Values from experiment

compound, source, defect level below the conduction band [eV]
"SiC (film, 4H, Z1/2 level, approximate value, as-grown epitaxial layer, for C vacancy)", lab-measured, 0.7
"Si (donor, Nb implanted, for Nb)", lab-measured, 0.62
"Ge (apparent enthalpy, irradiated n-type, for A centre (vacancy-oxygen pair))", lab-measured, 0.27
"Sr(SCN)2 (2+ ground state, optical photoionization threshold, approximate, for Eu, 20 K)", lab-measured, 2.7
"FeSi2 (β, donor, Fe site, heavily doped Fe0.995Co0.005Si2, for Co)", lab-measured, 0.059
"SiC (P63mc, 6H, donor, shallow h site, for N)", lab-measured, 0.095
"Si (B-implanted and 12 MeV electron-irradiated Si-SiO2 structure, for divacancy)", lab-measured, 0.21
"Si (acceptor, stable pair, for FeB pair)", lab-measured, 0.26